Measured properties

[measured] Al6Si2O13 (polycrystal, mullite, electrocast, aligned needles, in the basal plane, 608.2 K): thermal conductivity = 0.0321 W/(cm K)
[measured] Cu (at least 99.9% pure, 800 K): thermal conductivity = 3.71 W/(cm K)